Reported measurements

NiS2 (Pa-3) by measurement -> unit cell a = 5.69 Å
Ru0.25Pt0.75O2 (powder, orthorhombic CaCl2 type) by measurement -> unit cell a = 4.47 Å, b = 4.56 Å, c = 3.14 Å
ZnGeO3 (powder, orthorhombic high-pressure phase, quenched to 1 bar, 298 K) by measurement -> unit cell a = 5.02 Å, b = 5.19 Å, c = 7.54 Å
Sr3MgIrO6 (R-3c, powder, K4CdCl6 type) by measurement -> unit cell a = 9.67 Å, c = 11.1 Å
Nd2(SO4)3(H2O)8 by measurement -> unit cell a = 18.43 Å, b = 6.84 Å, c = 13.66 Å
Ba5(PO4)3(OH) (P63/m, apatite) by measurement -> unit cell a = 10.19 Å, c = 7.7 Å
Cu25.1As5.6V2.2S32 (P-43n, arsenosulvanite) by measurement -> unit cell a = 10.53 Å
BPO4 (tetragonal) by measurement -> unit cell a = 4.34 Å, c = 6.65 Å
BaHgS2 by measurement -> unit cell a = 4.21 Å, b = 14.39 Å, c = 7.34 Å
CaCe3(CO3)4F3 (B2S (4H)) by measurement -> unit cell a = 7.05 Å, c = 75.36 Å
Cu1.79S (digenite, deformed fluorite, Cu-rich side, 298 K) by measurement -> unit cell a = 5.57 Å
TlAl(SO4)2(H2O)12 (Pa-3, α-alum) by measurement -> unit cell a = 12.21 Å
ZrO2 (cubic) by measurement -> unit cell a = 5.12 Å
KHCO3 (monoclinic, P21/a setting) by measurement -> unit cell c = 3.68 Å
Cu26Fe4Ge4S32 (germanite) by measurement -> unit cell a = 10.59 Å
UO3 (P-3m1, α) by measurement -> unit cell a = 3.95 Å, c = 4.16 Å